Measured properties

- Sb (287 K): density (measured) 6.72 g/cm³
- Ca6Si6O17(OH)2 (P2/c, xonotlite, from X-ray cell): density (measured) 2.705 g/cm³